Measured properties

compound & method & density [g/cm³] \\
\hline
Cs2SeO4 (293 K) & experiment & 4.4528 \\
K2(UO2)2(PO4)2(H2O)6 (P4/nmm, meta-ankoleite, calculated from X-ray cell) & experiment & 3.54 \\
SrO2(H2O)8 & experiment & 1.95 \\
Na1.2Eu3.4Ge3S9Cl2 (hexagonal, calculated from X-ray cell) & experiment & 4.034 \\
Zn3BPO7 (β, hexagonal, experimental) & experiment & 4.33 \\
Sr2ZnGe2OS6 (tetragonal, X-ray density) & experiment & 3.588 \\
Pa (body-centred tetragonal) & experiment & 15.382 \\
Mo2B (I4/mcm, CuAl2 type) & experiment & 9.31 \\
SiO2 (Pm-3n, melanophlogite, 298 K) & experiment & 1.9065 \\
Tl (P63/mmc, hcp, 293 K) & experiment & 11.86 \\
ZnS (298 K) & experiment & 4.06 \\
BaSi2O4(OH)2(H2O)2 (P21/c, krauskopfite, measured specific gravity) & experiment & 3.14 \\
Al2S3 (α, ordered-vacancy wurtzite type) & experiment & 2.32 \\
(NH4)3UO2F5 (tetragonal, 298 K) & experiment & 3.186 \\
CuFe6(PO4)4(OH)8(H2O)4 (P-1, chalcosiderite, calculated from X-ray cell) & experiment & 3.26 \\
Sn (gray tin, cubic) & experiment & 5.75 \\
ZrO2 (Fm-3m, cubic fluorite) & experiment & 6.09 \\
SrCl2 & experiment & 3.1 \\
ThO2 (theoretical (fully dense)) & experiment & 9.86 \\
KF (Fm-3m, B1) & experiment & 2.49 \\
BeYSiO4(OH) (hingganite) & experiment & 3.88 \\
SiO2 (quartz, rock crystal) & experiment & 2.65 \\
Cu (Fm-3m, fcc, nominal value) & experiment & 8.94 \\
AgGaSe2 (I-42d, chalcopyrite) & experiment & 5.71 \\